Table 2. Band gap of some solids
Material	E_g (eV)
ZnSc₂S₄	2.1
lanthanum diantimonide	0